Laboratory data

Experiments find that Pb0.94Sr0.06Ti0.47Zr0.53O3 (ceramic, poled, constant stress (free), along c) has a static permittivity of 1300.
Experiments find that Ba3Nd2Ti2Nb2O15 (ceramic, at microwave frequencies) has a static permittivity of 46.8.
Experiments find that SiO2 (amorphous, fused quartz, at 300 MHz) has a static permittivity of 3.78.
Experiment gives BaTiO3 (ceramic, fine-grained, conventional sintering) a static permittivity of 3162.
Experiment gives LaAlO3 (perovskite) a static permittivity of 23.
Experiments find that I2 (component eps11, at 0.05-10 MHz, along a, 298 K) has a static permittivity of 6.
Experiments find that Pb0.76Ca0.24TiO3 (ceramic, perovskite, constant stress (free), along polarisation direction) has a static permittivity of 220.
Experiment gives EuSe (at 23 GHz, annealed, few percent voids, 293 K) a static permittivity of 12.1.
Experiments find that Se (amorphous, low frequency) has a static permittivity of 6.4.
Experiments find that MgF2 (neither constant stress nor constant strain, along c) has a static permittivity of 4.87.
Experiments find that SiO2 (quartz, static (infinite wavelength), along c) has a static permittivity of 4.46.
Experiments find that TbTiNbO6 (Pbcn, ceramic, euxenite, at microwave frequency) has a static permittivity of 21.
Experiments find that B (R-3m, β-rhombohedral, DC) has a static permittivity of 11.55.
Experiments find that Nd0.5Ca0.5Zn0.25Ti0.75O3 (ceramic, microwave frequency) has a static permittivity of 45.
Experiment gives NaCl (powder, at 10 GHz, extrapolated from powder-resin mixtures with Lichtenecker's law, density corrected) a static permittivity of 5.9.
Experiment gives ZnSe a static permittivity of 8.
Experiment gives BeO (ceramic, 99.5% BeO ceramic, at 1 MHz) a static permittivity of 6.7.
Experiments find that BaZr0.2Ti0.8O3 (ceramic, SPS at 1100 C, annealed at 1300 C) has a static permittivity of 1204.
Experiment gives CaCoSi2O6 (ceramic, at 8-12 GHz, corrected for porosity) a static permittivity of 8.5.
Experiment gives Ba2La2TiNb2O12 (ceramic, microwave frequency) a static permittivity of 44.2.
Experiment gives Si (low frequency (60 Hz or 1 kHz)) a static permittivity of 11.9.
Experiment gives BN (cubic, 300 K) a static permittivity of 7.1.
Experiments find that BaTi4O9 (ceramic, at microwave frequency) has a static permittivity of 38.
Experiment gives CdSe (P63mc, wurtzite, 300 K) a static permittivity of 10.6.